Reported measurements

As measured, Zr3Al3C5 (ceramic) is found to have a linear thermal expansion coefficient of 7.7 10⁻⁶/K.
As measured, ZrO2 (ceramic, TZP ceramic) is found to have a linear thermal expansion coefficient of 8.4 10⁻⁶/K.